Measured properties

[measured] GaN (wurtzite): piezoelectric coefficient d15 = 3.1 pC/N
[measured] BaTiO3 (tetragonal, poled, 293 K): piezoelectric coefficient d15 = 250 pC/N
[measured] CdSe (6mm, 298 K): piezoelectric coefficient d15 = -11 pC/N
[measured] LiNbO3 (rhombohedral): piezoelectric coefficient d15 = 70 pC/N
[measured] LiNbO3 (trigonal): piezoelectric coefficient d15 = 68 pC/N
[measured] LiNbO3: piezoelectric coefficient d15 = 69 pC/N
[measured] LiTaO3: piezoelectric coefficient d15 = 26 pC/N
[measured] K0.8Na0.2NbO3 (orthorhombic, poled along [001]C, multidomain, 298 K): piezoelectric coefficient d15 = 94 pC/N
[measured] CdS (greenockite): piezoelectric coefficient d15 = -12 pC/N
[measured] Ag3AsS3 (proustite): piezoelectric coefficient d15 = -20 pC/N